Experimental results

Researchers measured Pb(Mg0.2333Nb0.4667Ti0.3)O3 (along a) and found that its static permittivity is 4960.
When BaZr0.25Ti0.75O3 (film) is measured, the static permittivity is 635.
When LiNbO3 (along Y) is measured, the static permittivity is 85.
When K0.5Bi0.5TiO3 (ceramic, tetragonal perovskite, at 100 kHz, unpoled, 94.3% dense, 298 K) is measured, the static permittivity is 621.
Researchers measured LiNbO3 (unclamped, along a) and found that its static permittivity is 84.
When SiO2 (amorphous, fused quartz, at 2.5 GHz, 298 K) is measured, the static permittivity is 3.8.
When BP (F-43m, sphalerite) is measured, the static permittivity is 12.
Researchers measured Al2O3 (ceramic, at 1 MHz, 99.8% Al2O3, 4% closed porosity, 293 K) and found that its static permittivity is 10.